Measurements on PbMg0.3Nb0.6Ti0.1O3 (ceramic, perovskite, relaxor, from permittivity maximum) yield a ferroelectric Curie temperature of 60 °C. By experiment, one obtains for BaTiO3 (film, screen-printed thick film, approximate, tetragonal to cubic) a ferroelectric Curie temperature of 120 °C. Measurements on Bi3.97Ce0.03Ti2.98(WNb)0.01O12 (ceramic) yield a ferroelectric Curie temperature of 657 °C. Measurements on Pb(Zr0.3478Ti0.3922Ni0.052Zn0.0347Nb0.1733)O3 (ceramic, perovskite, 1.66 um grains, 95% dense, diffuse transition) yield a ferroelectric Curie temperature of 270 °C.